Measured properties

## TiO2 (tetragonal, along a, 250 K)
Measured results
thermal conductivity: 8.3 W/(m K)

## Na2Mg3Al2Si8O22(OH)2 (polycrystal, glaucophane, mineral aggregate, average over orientations, 298 K)
Measured results
thermal conductivity: 2.17 W/(m K)

## Cu (173 K)
Measured results
thermal conductivity: 421 W/(m K)

## SnS (undoped, total, along b, 873 K)
Measured results
thermal conductivity: 0.68 W/(m K)